Laboratory data

Task: give the experimental result for C (diamond).
Answer: thermal conductivity 1100 W/(m K)

Task: give the experimental result for TiO2 (polycrystal, listed density 4157 kg/m3, 300 K).
Answer: thermal conductivity 8.4 W/(m K)

Q: What thermal conductivity has been measured for BeO (ceramic, 99.5% pure, 393 K)?
A: 208 W/(m K).

Task: give the experimental result for Pt0.950Au0.050.
Answer: thermal conductivity 43 W/(m K)

Q: What thermal conductivity has been measured for SrSO4 (celestine, along b, 298 K)?
A: 1.6 W/(m K).

Q: What thermal conductivity has been measured for Ca3Al2Si3O12 (grossular, natural, 298 K)?
A: 5.6 W/(m K).

Task: give the experimental result for BeO (ceramic, ceramic of density 2.80 g/cm3, 298 K).
Answer: thermal conductivity 160 W/(m K)

Task: give the experimental result for Fe (600 K).
Answer: thermal conductivity 55 W/(m K)

Q: What thermal conductivity has been measured for Al2O3 (sapphire, 298 K)?
A: 38 W/(m K).

Q: What thermal conductivity has been measured for CaCO3 (R-3c, calcite)?
A: 3.6 W/(m K).

Task: give the experimental result for CaF2.
Answer: thermal conductivity 9.2 W/(m K)

Q: What thermal conductivity has been measured for Ge0.82Mn0.1Sb0.08Te (lattice part, nominal composition, 298 K)?
A: 1.1 W/(m K).